Q: What unit cell has been measured for Mn (film, fcc, metastable, epitaxial on Pd (100), about 20 layers)?
A: a = 3.8 Å.

Q: What unit cell has been measured for Gd6Cl5C3?
A: a = 16.688 Å, b = 3.697 Å, c = 12.824 Å.

Task: give the experimental result for TaN (P-6m2, WC type).
Answer: unit cell a = 2.936 Å, c = 2.886 Å

Q: What unit cell has been measured for Pb8Na2(PO4)6 (P63/m, apatite)?
A: c = 7.2 Å.

Task: give the experimental result for Fe2P (P321, hexagonal).
Answer: unit cell a = 5.852 Å, c = 3.453 Å

Q: What unit cell has been measured for SrFeO3 (P4/mmm, powder, tetragonal perovskite, oxygen-deficient, O content 3-delta)?
A: a = 3.865 Å, c = 3.849 Å.

Task: give the experimental result for CsCl (Fm-3m, rocksalt).
Answer: unit cell a = 7.02 Å

Q: What unit cell has been measured for Mn3.48Zn2.99Mg0.53(CO3)2(OH)10 (loseyite, A2/a setting)?
A: a = 16.408 Å, b = 5.54 Å, c = 15.15 Å.

Task: give the experimental result for FeSi (P213, cubic).
Answer: unit cell a = 4.488 Å

Q: What unit cell has been measured for CrTaO4 (P42/mnm, rutile type)?
A: a = 4.641 Å, c = 3.018 Å.

Q: What unit cell has been measured for HfS2 (P-3m1, CdI2 type)?
A: c = 5.85 Å.

Task: give the experimental result for (NH4)2PdCl4 (tetragonal).
Answer: unit cell a = 7.225 Å, c = 4.269 Å

Q: What unit cell has been measured for MnO2 (ramsdellite)?
A: a = 4.513 Å, b = 9.294 Å, c = 2.859 Å.

Q: What unit cell has been measured for Gd2Y4Fe23H17 (Fm-3m, powder, Th6Mn23 type)?
A: a = 12.535 Å.

Q: What unit cell has been measured for BaBi3Ti2NbO12 (tetragonal perovskite-type subcell)?
A: a = 3.87 Å.

Task: give the experimental result for U (Im-3m, γ (bcc), high-temperature phase, stable above 775 °C).
Answer: unit cell a = 3.524 Å

Task: give the experimental result for Sb2O3 (Fd-3m, senarmontite).
Answer: unit cell a = 11.06 Å

Q: What unit cell has been measured for BiLiMg (F-43m, MgAgAs type)?
A: a = 6.76 Å.

Q: What unit cell has been measured for Pr0.5Sr0.5Mn0.8Fe0.2O3 (powder, orthorhombic perovskite, 298 K)?
A: a = 5.371 Å, b = 5.438 Å, c = 7.702 Å.

Task: give the experimental result for NaHSi2O5(H2O)3 (kanemite, natural).
Answer: unit cell a = 4.946 Å, b = 20.502 Å, c = 7.275 Å

Task: give the experimental result for K3(MnO4)2 (hexagonal, Ba3(AsO4)2 type).
Answer: unit cell a = 5.772 Å, c = 21.349 Å

Task: give the experimental result for K3Li2Nb5O15 (K2O:Li2O:Nb2O5 = 33.4:17.8:48.8 mol%).
Answer: unit cell a = 12.58 Å, c = 4.01 Å

Q: What unit cell has been measured for LiF (rock-salt)?
A: a = 4.025 Å.

Q: What unit cell has been measured for Cu2FeSnSe4 (I-42m, film, stannite)?
A: a = 5.689 Å, c = 11.284 Å.

Task: give the experimental result for Ce(CrO4)2(H2O)2.
Answer: unit cell a = 6.587 Å, b = 10.672 Å, c = 5.67 Å

Task: give the experimental result for Nb2Se3 (Mo2S3 type).
Answer: unit cell a = 6.503 Å, b = 3.434 Å, c = 9.215 Å

Task: give the experimental result for WO2 (distorted rutile, rutile-type subcell of distorted structure).
Answer: unit cell a = 4.86 Å, c = 2.77 Å

Q: What unit cell has been measured for Ce2(SO4)3(H2O)8?
A: a = 9.93 Å, b = 9.52 Å, c = 17.33 Å.

Task: give the experimental result for Mn3Ag0.2Co0.8N (Pm-3m, polycrystal, antiperovskite, 298 K).
Answer: unit cell a = 3.9 Å

Q: What unit cell has been measured for Pb5(AsO4)3I (powder, orthorhombically distorted apatite (yellow))?
A: a = 17.88 Å, b = 10.44 Å, c = 7.53 Å.

Q: What unit cell has been measured for MnBe2 (P63/mmc, MgZn2 type)?
A: a = 4.231 Å, c = 6.909 Å.

Q: What unit cell has been measured for Ti0.17Mo0.83C (Fm-3m, B1)?
A: a = 4.29 Å.